Cu1.80S (Fm-3m, digenite) was studied experimentally, and its unit cell equals a = 5.57 Å. As measured, Mn (γ, face-centred tetragonal cell, electrolytic, 298 K) is found to have a unit cell of a = 3.772 Å. As measured, LuCl3 (monoclinic) is found to have a unit cell of a = 6.72 Å, b = 11.6 Å, c = 6.39 Å. As measured, LiFeTiO4 (spinel) is found to have a unit cell of a = 8.35 Å. As measured, RhBi (NiAs type) is found to have a unit cell of a = 4.075 Å, c = 5.669 Å. LiCsZnS2 (tetragonal) was studied experimentally, and its unit cell equals a = 4.092 Å, c = 13.974 Å. Ti3Al (P63/mmc, α2, D0_19, at 25 at.% Al) was studied experimentally, and its unit cell equals a = 5.765 Å, c = 4.625 Å. SmVO3 (perovskite) was studied experimentally, and its unit cell equals a = 3.89 Å. Na2HAsO4(H2O)7 (monoclinic) was studied experimentally, and its unit cell equals a = 10.6 Å, b = 11.01 Å, c = 9.39 Å. As measured, LiCrTiO4 (Fd-3m, spinel) is found to have a unit cell of a = 8.31 Å. As measured, Pb4Bi2S7 (orthorhombic) is found to have a unit cell of a = 13.51 Å, b = 23.41 Å, c = 4.11 Å. As measured, Os (hexagonal) is found to have a unit cell of a = 2.74 Å. As measured, Co2P (C23) is found to have a unit cell of a = 5.646 Å, b = 6.609 Å, c = 3.513 Å. Pb0.47Sn0.53Te (Fm-3m, NaCl structure) was studied experimentally, and its unit cell equals a = 6.382 Å. As measured, Cr(NH3)4F2ClO4 (I41md, cis isomer) is found to have a unit cell of a = 7.417 Å, c = 16.61 Å. B4C (rhombohedral) was studied experimentally, and its unit cell equals c = 12.12 Å. CeBr3 (P63/m, Y(OH)3 type) was studied experimentally, and its unit cell equals a = 7.95 Å, c = 4.44 Å. As measured, SnCl2 (PbCl2 type) is found to have a unit cell of a = 7.79 Å, b = 9.2 Å, c = 4.43 Å. As measured, EuNi5 (P6/mmm, CaCu5 type) is found to have a unit cell of a = 4.911 Å, c = 3.965 Å. Na2CsC60 (powder, fcc, nominal composition, sample 2) was studied experimentally, and its unit cell equals a = 14.176 Å. KNbO3 (perovskite, cubic perovskite cell) was studied experimentally, and its unit cell equals a = 4.02 Å. BaMgSi (P4/nmm, anti-PbFCl type) was studied experimentally, and its unit cell equals a = 4.61 Å, c = 7.87 Å. Hf2S (hexagonal) was studied experimentally, and its unit cell equals a = 3.374 Å, c = 11.788 Å. As measured, MgB1.74O0.26 (P6/mmm, polycrystal, AlB2 type) is found to have a unit cell of a = 3.085 Å, c = 3.523 Å.